| composition | linear thermal expansion coefficient [10⁻⁶/K], measured |
|---|---|
| Si3N4 (ceramic, sintered with oxide additives) | 3.2 |
| RbI (Fm-3m, NaCl structure, 300 K) | 39 |
| SiO2 (quartz, along c, 298 to 373 K) | 7.6 |
| SiC (F-43m, beta (3C), 873 K) | 4.8 |
| RbBr (Fm-3m, NaCl type) | 38 |
| Al2Fe (293 K) | 11 |
| Zr2P2WO12 (ceramic, 95.9% dense, sintered at 1673 K for 10 min, 298 to 1000 K) | -2.6 |
| Al (99.5% purity, 233 to 313 K) | 24 |
| BeO (along c, 291 K) | 5.1 |
| SiC (ceramic, sintered SiC (SSiC), bulk density 3.1 g/cm3, 293 to 1273 K) | 4.5 |
| H2O (P63/mmc, ice Ih, 273.15 K) | 56 |
| TlCl (Pm-3m, 300 K) | 53 |
| Gd0.6Ca0.4Mn0.9Ni0.1O3 (ceramic, apparent average in air, oxygen-nonstoichiometric, 900 to 1370 K) | 12 |
| La2Ni0.5Cu0.5O4 (Ruddlesden-Popper, oxygen-excess, 298 to 1223 K) | 13 |
| Al2O3 (ceramic, dense sintered) | 7.7 |
| Si (diamond, 300 K) | 2.6 |
| TiAl (polycrystal, γ, 300 K) | 11 |
| CeO2 (Fm-3m, fluorite, average lattice expansion) | 13 |
| Al (99.5% purity (1350 aluminum), 293 to 473 K) | 24 |
| K2SO4 (along b, 273 K) | 32 |
| Mg (P63/mmc, hcp, 273 to 373 K) | 26 |
| Fe5Si3 (70 K) | 0.5 |
| B (fibre) | 4.3 |
| Si3N4 (polycrystal, approximate mean value, 298 to 1273 K) | 3.2 |
| BN (ceramic, hexagonal, 273 to 1273 K) | 3.3 |
| LiNbO3 (R3c, congruent composition, Li/Nb = 0.944, along c, 300 K) | 4.1 |
| Si (film, polysilicon, 300 K) | 2.4 |
| Mo (bcc) | 5.4 |
| LiMgPO4 (ceramic, glass-free tape sintered at 950 C) | 10 |
| Sr (fcc, 293 K) | 23 |
| Al2O3 (ceramic, 99.9% Al2O3, 73 to 298 K) | 3.4 |
| YB4 (ceramic, quasi-isotropic mean, pressed and sintered, 293 to 1273 K) | 7.7 |